Experiments find that Si (acceptor, V2(=/-), alpha-irradiated n-type, for divacancy) has a defect level below the conduction band of 0.252 eV.